- CuI: melting point (experimental) 875 K
- Si: melting point (experimental) 1680 K
- K2S (Fm-3m, antifluorite): melting point (experimental) 1220 K
- BaCl2 (β): melting point (experimental) 1240 K
- MnTe: melting point (experimental) 1440 K
- UO2Cl2: melting point (experimental) 850 K
- PbS (galena): melting point (experimental) 1370 K
- Li2Si2O5: melting point (experimental) 1310 K
- VO2 (tetragonal): melting point (experimental) 1820 K
- Tl (β): melting point (experimental) 577 K
- Cs (Im-3m, bcc): melting point (experimental) 302 K
- Li2Th(AsO4)2 (incongruent): melting point (experimental) 1430 K
- Cu (polycrystal, oxygen-free copper, 99.95%): melting point (experimental) 1360 K
- NbCl5: melting point (experimental) 478 K
- Be2C: melting point (experimental) 2370 K
- ICN: melting point (experimental) 419 K
- Mn (δ, bcc (A2)): melting point (experimental) 1520 K
- Cu2ZnGeSe4: melting point (experimental) 1160 K
- Ni3P: melting point (experimental) 1240 K
- K2W3O10 (monoclinic, incongruent): melting point (experimental) 1120 K
- Cr7C3 (hexagonal, approximate): melting point (experimental) 2050 K
- SrHfO3 (perovskite type): melting point (experimental) 3200 K
- WC: melting point (experimental) 3070 K
- N2O (solid): melting point (experimental) 182 K